{"formula": "SiC (α, along c)", "source": "experimental", "refractive index": 2.69}
{"formula": "KF (Fm-3m, rocksalt)", "source": "experimental", "refractive index": 1.36}
{"formula": "Na3(NO3)(SO4)(H2O) (P21/m, at 589 nm, darapskite, least principal value)", "source": "experimental", "refractive index": 1.388}
{"formula": "BaTiO3 (tetragonal, in the basal plane)", "source": "experimental", "refractive index": 2.416}